Values from experiment

## Fe2N (298 K)
Experimental results
formation enthalpy: -3.762 kJ/mol

## Cs2HfBr6 (298 K)
Experimental results
formation enthalpy: -1793 kJ/mol

## AgGaTe2
Experimental results
formation enthalpy: -140.2 kJ/mol

## Ca2MgSi2O7 (akermanite, 298 K)
Experimental results
formation enthalpy: -3876.9 kJ/mol

## K2Cr2O7 (298.15 K)
Experimental results
formation enthalpy: -2061.5 kJ/mol

## Sc2O3 (298 K)
Experimental results
formation enthalpy: -1908.7 kJ/mol

## CuCl2 (298 K)
Experimental results
formation enthalpy: -217 kJ/mol

## SnS2 (298 K)
Experimental results
formation enthalpy: -153.6 kJ/mol

## KMnO4 (298 K)
Experimental results
formation enthalpy: -813.4 kJ/mol

## Ni0.3Pt0.7 (solid solution from solid elements, 298 K)
Experimental results
formation enthalpy: -7.238 kJ/mol

## MgBr2 (trigonal)
Experimental results
formation enthalpy: -517 kJ/mol

## Ca2Al4Si8O24(H2O)7 (leonhardite)
Experimental results
formation enthalpy: -14211 kJ/mol